By experiment, one obtains for Er2Pd2O7 (Fd-3m, pyrochlore) a unit cell of a = 10.1 Å.

By experiment, one obtains for W2C (P-3m1, Mo2C type) a unit cell of a = 3 Å, c = 4.74 Å.